Experimental results

Q: What linear thermal expansion coefficient has been measured for CeS (293 to 1297 K)?
A: 9.8 10⁻⁶/K.